Forbidden gap
- YN: 1.5 eV
- Y3Co: 0 eV